composition	transverse speed of sound (experimental) [m/s]
Sn	1610
LiTaO3 (shear horizontal, 36° YX cut, along a)	4200
Ni (polycrystal, hard)	3080
SN (along [-202])	1300
Zn4Si2O7(OH)2(H2O) (hemimorphite, single observed shear mode, near b-c plane; along = direction cosines, along [-0.025,1.000,-0.003], 298 K)	2160
Au (hard-drawn, 293 K)	1200
LiNbO3 (quasi-transverse, piezoelectrically stiffened, along Y+163° cut normal)	4560